Mg₂In is metallic, so its band gap is 0 eV.

What is the band gap of NbMg₂? It has none, as it is a metal.